Experimental results

formula & method & size of the valence band offset [eV] \\
\hline
GaAs (at Γ point, with AlAs, GaAs's edge is higher) & experiment & 0.55 \\
AlAs (with GaAs) & experiment & 0.55 \\
ZnSe (with Ge, Ge's edge is higher) & experiment & 1.52 \\
CdS (no intralayer, with Ge, Ge's edge is higher) & experiment & 1.65 \\
Pr2O3 (film, with Si, Si's edge is higher) & experiment & 1.1 \\
Si ((100) face, ultrathin oxide, 850 C wet oxidation, with SiO2, Si's edge is higher) & experiment & 4.43 \\
AlN (listed as AlN/GaN, c-sapphire substrate, with GaN) & experiment & 0.57 \\
Si (average of experiments, uncertainty about 0.2 eV, with GaP, Si's edge is higher) & experiment & 0.8 \\
GaN (wurtzite, nonpolar, nanorod heterostructure, with AlN, GaN's edge is higher) & experiment & 0.6 \\
GaAs (summary of experimental conduction and valence offset data, with AlAs, GaAs's edge is higher) & experiment & 0.45 \\
Ge (with GaAs, Ge's edge is higher) & experiment & 0.53 \\
SiO2 (amorphous, film, with Si3N4) & experiment & 2.8 \\
AlSb (with InAs, AlSb's edge is higher, 300 K) & experiment & 0.11 \\
CdS (amorphous Si on cleaved CdS, with Si, Si's edge is higher) & experiment & 1.55 \\
InN (with GaN) & experiment & 0.78 \\
InP (with In0.53Ga0.47As, In0.53Ga0.47As's edge is higher, 298 K) & experiment & 0.37 \\
Si ((111) face, ultrathin oxide, 1000 C dry oxidation, with SiO2, Si's edge is higher) & experiment & 4.36 \\
ZnSe (film, (001) face, MBE-grown ZnSe on GaAs, Zn-rich interface condition, with GaAs) & experiment & 1.2 \\
ZnTe (amorphous Si on cleaved ZnTe, with Si, Si's edge is higher) & experiment & 0.85 \\
GaN ((0001) face, with InN) & experiment & 0.7 \\
ZrO2 (with Si) & experiment & 3.65 \\
ZnSe (Zn-rich interface, averaged over exciton size, with BeTe) & experiment & 0.9 \\
Ge (film, (-1-1-1) face, Ge on GaAs (-1-1-1)As (1x1), 13 A Ge, with GaAs, Ge's edge is higher) & experiment & 0.66 \\
GaAs (film, disordered GaInP2, with GaInP2, GaAs's edge is higher, 77 K) & experiment & 0.35 \\